{"formula": "NiTe1.1 (298.15 K)", "source": "lab-measured", "heat capacity [J/(mol K)]": 54}
{"formula": "Cu (mean over range, 273 to 373 K)", "source": "lab-measured", "heat capacity [J/(mol K)]": 24}
{"formula": "Ca2Nb2O7 (298.15 K)", "source": "lab-measured", "heat capacity [J/(mol K)]": 218}
{"formula": "Fe (mean over 0-100 C, 273 to 373 K)", "source": "lab-measured", "heat capacity [J/(mol K)]": 26}
{"formula": "Sb (273 K)", "source": "lab-measured", "heat capacity [J/(mol K)]": 25}
{"formula": "SnO (298 K)", "source": "lab-measured", "heat capacity [J/(mol K)]": 44}
{"formula": "K (Im-3m, bcc, 298 K)", "source": "lab-measured", "heat capacity [J/(mol K)]": 31}
{"formula": "ZnO (P63mc, wurtzite, 298 K)", "source": "lab-measured", "heat capacity [J/(mol K)]": 40}
{"formula": "Pr (298 K)", "source": "lab-measured", "heat capacity [J/(mol K)]": 28}
{"formula": "Pb", "source": "lab-measured", "heat capacity [J/(mol K)]": 25}
{"formula": "PbTe (300 K)", "source": "lab-measured", "heat capacity [J/(mol K)]": 50}
{"formula": "AlCl3 (298.15 K)", "source": "lab-measured", "heat capacity [J/(mol K)]": 92}
{"formula": "BaTiO3 (tetragonal)", "source": "lab-measured", "heat capacity [J/(mol K)]": 102}
{"formula": "Si (mean over range, 99.2% Si, 273 to 373 K)", "source": "lab-measured", "heat capacity [J/(mol K)]": 21}
{"formula": "Mg (293 K)", "source": "lab-measured", "heat capacity [J/(mol K)]": 25}
{"formula": "CoSb (mean over 17-100 C, 290 to 373 K)", "source": "lab-measured", "heat capacity [J/(mol K)]": 51}